Values from experiment

Si (face-centred cubic lattice, 298 K) by measurement -> unit cell a = 5.431 Å
FeS (P4/nmm, mackinawite) by measurement -> unit cell a = 3.678 Å
Pb(UO2)2(PO4)2(H2O)3 (dewindtite) by measurement -> unit cell a = 16.05 Å, c = 13.64 Å
Ba8Si46 (Pm-3n, type-I clathrate) by measurement -> unit cell a = 10.3 Å
LaB6 (Pm-3m, CaB6 type) by measurement -> unit cell a = 4.156 Å
Ni (fcc) by measurement -> unit cell a = 3.5 Å
Nb0.95Zr0.05 (β, arc-melted, quenched from above 1600 C) by measurement -> unit cell a = 3.318 Å
ErGeLi (P-62m, Fe2P type) by measurement -> unit cell a = 6.965 Å, c = 4.022 Å
Bi2MoO6 (γ, koechlinite) by measurement -> unit cell b = 16.215 Å
ZrO2 (cotunnite, quenched from high pressure) by measurement -> unit cell a = 3.33 Å, b = 5.597 Å, c = 6.473 Å
VO2 (P42/mnm, R) by measurement -> unit cell a = 4.55 Å, c = 2.86 Å
Ga3Ta (I4/mmm, D022) by measurement -> unit cell a = 3.796 Å, c = 8.704 Å
AlP (F-43m, zincblende) by measurement -> unit cell a = 5.44 Å
Cu2Mn0.4Fe0.6SnS4 (polycrystal, tetragonal) by measurement -> unit cell a = 5.458 Å, c = 10.827 Å
Co2MnSi (Fm-3m, L2_1 Heusler) by measurement -> unit cell a = 5.65 Å
CaCO3 (R-3m, calcite, orientationally disordered, hexagonal axes, c as for the ordered R-3c cell, 1260 K) by measurement -> unit cell c = 17.823 Å
K2Ca2(SO4)3 (calcium langbeinite, orthorhombic) by measurement -> unit cell a = 10.334 Å, b = 10.501 Å, c = 10.186 Å
Cu2SiS3 (hexagonal, high-temperature modification) by measurement -> unit cell a = 3.684 Å, c = 6.044 Å
Mg0.42Al0.84Mn1.74O4 (spinel) by measurement -> unit cell a = 8.32 Å
MgH6(SO4)4 (183 K) by measurement -> unit cell a = 5.091 Å, b = 15.329 Å, c = 7.882 Å
Mn1.78Ti1.22O4 (Fd-3m, spinel) by measurement -> unit cell a = 8.675 Å
Ba3UMnS6 (R-3c, K4CdCl6 type) by measurement -> unit cell a = 12.022 Å, c = 13.641 Å
NbB2 (P6/mmm, AlB2 type) by measurement -> unit cell a = 3.086 Å, c = 3.318 Å
Na2LiP3O9(H2O)4 by measurement -> unit cell a = 6.905 Å, b = 9.346 Å, c = 9.876 Å
Y2RuB6 (powder, Y2ReB6 type) by measurement -> unit cell a = 9.15 Å, b = 11.514 Å, c = 3.65 Å
As4S3 (dimorphite-β (LT)) by measurement -> unit cell a = 11.217 Å, b = 9.922 Å, c = 6.607 Å
Be2SiO4 (R-3, phenakite) by measurement -> unit cell a = 12.474 Å, c = 8.251 Å
LaNi4Al (polycrystal) by measurement -> unit cell a = 5.061 Å, c = 4.07 Å
Cs2SiF6 (J1_1 (K2PtCl6 type)) by measurement -> unit cell a = 8.89 Å
Tm2O3 (Ia-3, cubic C-type (bixbyite)) by measurement -> unit cell a = 10.485 Å
CaCuAlSi2O6(OH)3 (papagoite) by measurement -> unit cell a = 12.91 Å, b = 11.48 Å, c = 4.69 Å
CrMn2O4 (tetragonal spinel) by measurement -> unit cell a = 8.33 Å, c = 8.75 Å